Reported measurements

- RbI (Fm-3m, NaCl type, elastic): Debye temperature (experimental) 102 K
- Zn3As2 (300 K): Debye temperature (experimental) 224 K
- Al2O3 (R-3c, α-Al2O3, Hill average of single-crystal constants, elastic, 298 K): Debye temperature (experimental) 1035 K
- MgB2 (effective value from 300 K specific heat, calorimetric, 300 K): Debye temperature (experimental) 920 K
- Fe2O3 (R-3c, hematite, elastic): Debye temperature (experimental) 660 K
- Al (from specific heat at higher temperatures, calorimetric): Debye temperature (experimental) 398 K
- Cu (low temperature limit): Debye temperature (experimental) 343 K
- Ni (high-temperature value, from lattice heat capacity): Debye temperature (experimental) 375 K
- Ag (limit T to 0 K, elastic): Debye temperature (experimental) 226 K
- Cs: Debye temperature (experimental) 42 K
- Fe (Debye fit where cv is half the Dulong-Petit value, calorimetric): Debye temperature (experimental) 420 K
- Au (fcc, calorimetric, 298 K): Debye temperature (experimental) 178 K
- CsCl (Pm-3m, CsCl type, Hill average from single-crystal constants, elastic, 286 K): Debye temperature (experimental) 161.3 K
- Bi (low-temperature limit, calorimetric): Debye temperature (experimental) 118 K
- K (bcc): Debye temperature (experimental) 91 K
- Bi (from specific heat at moderately high temperatures, calorimetric): Debye temperature (experimental) 111 K
- Sm0.1Co4Sb12 (skutterudite, nominal composition, measured void occupancy 2.6%, calorimetric): Debye temperature (experimental) 292 K
- Tb (low-temperature value): Debye temperature (experimental) 188 K
- Cu (Bloch-Grüneisen fit to resistivity, resistivity): Debye temperature (experimental) 333 K
- Re (elastic): Debye temperature (experimental) 421 K
- Na (polycrystal, thermally cycled; partly transformed to low-temperature phase; liquid-helium temperatures, calorimetric): Debye temperature (experimental) 154 K
- Bi2Sr2CuO6 (polycrystal, multi-crystal sample, calorimetric): Debye temperature (experimental) 195 K
- LaH3 (Fm-3m, cubic, calorimetric): Debye temperature (experimental) 241.5 K
- Ga2Te3 (polycrystal, zinc-blende, elastic): Debye temperature (experimental) 245 K